Measured properties

| composition | microindentation hardness [GPa], lab-measured |
|---|---|
| NbB (orthorhombic) | 22 |
| CdSiP2 (I-42d, chalcopyrite) | 9.3 |
| BAs | 19 |
| GaAs | 7.35 |
| CaB6 (1 N load, 298 K) | 16.2 |
| OsSi (1 N load) | 14.2 |
| BN (F-43m, polycrystal, sphalerite, made by direct transition from pyrolytic BN, sample with weaker C luminescence band) | 48.5 |
| MoSi2 | 12.6 |
| Si3N4 (ceramic, unreinforced matrix) | 14.5 |
| Pd3B (298 K) | 4.6 |
| CdSnAs2 (chalcopyrite) | 3.95 |
| ZrSi2 (load 0.5 N, 293 K) | 11.19 |
| SiB6 (orthorhombic) | 19.1 |
| C (diamond) | 100 |
| NbN (cubic, 298 K) | 11 |
| TaC0.99 | 25 |